Values from experiment

Experiments find that BaUF6 (P63/mmc, LaF3 type (tysonite)) has a unit cell of a = 4.27 Å, c = 7.47 Å.

Experiment gives SbSBr (298 K) a unit cell of a = 8.26 Å, b = 9.79 Å, c = 3.97 Å.

Experiment gives ThAl3 (hexagonal) a unit cell of a = 6.5 Å, c = 4.63 Å.

Experiment gives Ba2DyNbO6 (Fm-3m) a unit cell of a = 8.45 Å.

Experiment gives Nb0.053Rh0.947 (α Rh solid solution) a unit cell of a = 3.82 Å.

Experiments find that Ba3Ce2(CO3)5F2 (cebaite-(Ce)) has a unit cell of b = 5.03 Å.

Experiments find that Zr3Si (P42/n, Ti3P type) has a unit cell of a = 11.01 Å, c = 5.45 Å.

Experiment gives K2CeSi6O15 (I2/b setting, unique axis c, gamma 90.15 deg) a unit cell of a = 13.06 Å, b = 11.85 Å, c = 8.7 Å.

Experiment gives CoSi2 (Fm-3m, C1) a unit cell of a = 5.35 Å.

Experiment gives Ta2Co4O9 (P-3c1, Nb2Mn4O9 type) a unit cell of a = 5.18 Å, c = 14.17 Å.

Experiment gives Pb3SeO5 (plumboselite, orthorhombic) a unit cell of a = 10.54 Å, b = 10.75 Å, c = 5.76 Å.

Experiment gives Ni3Sn4 (Ni3Sn4 type) a unit cell of b = 4.06 Å, c = 5.19 Å.

Experiment gives CrH(SO4)2(H2O)7 a unit cell of a = 7.37 Å, b = 10.54 Å, c = 16.7 Å.

Experiment gives PbSe (300 K) a unit cell of a = 6.15 Å.

Experiment gives HfOs2 (P63/mmc, MgZn2 type (C14)) a unit cell of a = 5.2 Å, c = 8.49 Å.

Experiments find that FeS2 (cubic) has a unit cell of a = 5.42 Å.

Experiment gives ZrB2 (hexagonal, given as Burgers vector equal to a) a unit cell of a = 3.17 Å.

Experiment gives V30Fe10Ti37Cr23 (Im-3m, bcc) a unit cell of a = 3.05 Å.

Experiments find that HfC (Fm-3m, B1 (NaCl type)) has a unit cell of a = 4.64 Å.

Experiment gives PtSb0.73Bi0.27 (stumpflite) a unit cell of a = 4.17 Å, c = 5.5 Å.

Experiment gives TbB6O9(OH)3 (R3c) a unit cell of a = 8.4 Å, c = 20.71 Å.

Experiments find that Li2Si has a unit cell of a = 7.7 Å, b = 4.41 Å, c = 6.56 Å.

Experiments find that CsFeF4 (P4/nmm, phase II) has a unit cell of a = 7.79 Å, c = 6.54 Å.

Experiments find that SbTe (P-3m1, BiSe type) has a unit cell of a = 4.26 Å, c = 23.9 Å.